Reported measurements

- Tm3Fe5O12 (Ia-3d, garnet, along [100], 196 K): saturation magnetostriction (measured) 4.9 10⁻⁶
- Fe3O4 (spinel, along [111], 293 K): saturation magnetostriction (measured) 78 10⁻⁶
- (MnO)13(MgO)44(Fe2O3)43 (nominal oxide composition, along [100], 300 K): saturation magnetostriction (measured) -32 10⁻⁶
- (MnO)57(Fe2O3)43 (nominal oxide composition, along [111], 300 K): saturation magnetostriction (measured) -12.6 10⁻⁶
- Fe2O3 (hematite, approximate, weakly ferromagnetic state above magnetocrystalline transition, along c): saturation magnetostriction (measured) 1.3 10⁻⁶
- Fe (bcc, along [111]): saturation magnetostriction (measured) -21.5 10⁻⁶
- Y3Fe4.2Ga0.8O12 (garnet, along [111], 300 K): saturation magnetostriction (measured) -1 10⁻⁶
- Fe83Ga17 (polycrystal, <001>-textured rod, along rod axis, annealed and furnace cooled, no prestress): saturation magnetostriction (measured) 217 10⁻⁶
- Fe3O4 (Fd-3m, polycrystal, inverse spinel, approximate, 298 K): saturation magnetostriction (measured) 35 10⁻⁶
- Ni3Mn (disordered, along [100], 80 K): saturation magnetostriction (measured) -0.3 10⁻⁶
- Fe0.909Al0.091 (along [100], 293 K): saturation magnetostriction (measured) 40 10⁻⁶
- Ni3Fe (along [100], 298 K): saturation magnetostriction (measured) 18 10⁻⁶